When MnCO3 (rhodochrosite, 298.15 K) is measured, the standard entropy is 100 J/(mol K).
When Zn(OH)2 (β) is measured, the standard entropy is 81.169 J/(mol K).
When Mg3Si4O10(OH)2 (talc, adjusted for consistency with phase equilibria, 298 K) is measured, the standard entropy is 261.24 J/(mol K).
When AgI (298 K) is measured, the standard entropy is 114 J/(mol K).
When C (diamond, 298 K) is measured, the standard entropy is 2.4 J/(mol K).
When Mg3Si2O5(OH)4 (298 K) is measured, the standard entropy is 221.3 J/(mol K).
When VS (298 K) is measured, the standard entropy is 60.7 J/(mol K).
When Fe3Al2Si3O12 (almandine, synthetic sample, 298 K) is measured, the standard entropy is 340.16 J/(mol K).
Researchers measured Na2O (298.15 K) and found that its standard entropy is 72.8 J/(mol K).
When RbI3 (orthorhombic) is measured, the standard entropy is 226 J/(mol K).
When Fe3O4 (Fd-3m, magnetite, 298.15 K) is measured, the standard entropy is 146.4 J/(mol K).
Researchers measured Ge (cubic, 298 K) and found that its standard entropy is 31.1 J/(mol K).